Reported measurements

composition	refractive index (experimental)
C0.60H0.40 (amorphous, film, at 633 nm, hydrogenated amorphous carbon, PECVD below 300 C, high ion energy, sp3 rich; composition in atomic fractions)	1.99
SiO2 (quartz, average index, natural silica filler)	1.54
SrAl3(PO4)(SO4)(OH)6 (R-3m, at 589 nm, svanbergite, along c)	1.646
Pb2Mn2Si2O9 (C2221, at 589 nm, kentrolite, middle principal value)	2.2
Si3N4 (amorphous, film, antireflection coating)	1.9
KNbO3 (at 3000 nm, orthorhombic, greatest principal value, 295 K)	2.1785
KAlSi3O8 (at 589 nm, monoclinic K-feldspar, least principal value)	1.518
Al2BeO4 (at 589 nm, chrysoberyl, mean of principal indices)	1.75
NaCl (Fm-3m, rock salt, mean visible light, rounded)	1.55
(NH4)2Mg(SO4)2(H2O)6 (P21/c, at 589 nm, boussingaultite, greatest principal value)	1.4786
KPu(SO4)2(H2O)2 (at 589 nm, greatest principal value)	1.587
Zn (at 1650.9 nm, in the basal plane)	1.4469
CuGaS2 (at 10000 nm, in the basal plane)	2.4429
Mg2Sn (at 550 nm, approximate value)	4.2
MgF2 (at 1000 nm, in the basal plane)	1.3736
SrCO3 (at 535 nm, strontianite, least principal value)	1.519
BaTiO3 (at 630 nm, 4mm, in the basal plane)	2.44
ZnS (polycrystal, at 587.6 nm, hot-pressed)	2.37
KI (at 8840 nm)	1.6218
SiO2 (at 589 nm, coesite (monoclinic), least principal value)	1.594
Rb2PdCl4 (middle principal value)	1.712
W (at 579 nm)	2.76
NaCl (at 20000 nm)	1.37
Cs2Ca2V10O28(H2O)10 (at 589 nm, greatest principal value)	1.855
SiO2 (amorphous, at 404.66 nm, synthetic fused silica, 293 K)	1.4696
K0.421Na0.523Ca0.056Al1.056Si2.944O8 (at 589 nm, anorthoclase, middle principal value)	1.5309
CsYbF4 (at 589 nm, Ng' of crystal grains, may not be principal index, greatest principal value)	1.472
Cu (at 405 nm)	1.26
CuBr (at 1064 nm, cubic)	2.011
YAlO3 (at 589 nm)	1.938
CdS (P63mc, at 3390 nm, wurtzite, along c)	2.292
LiTaO3 (at 630 nm, along c, 298 K)	2.18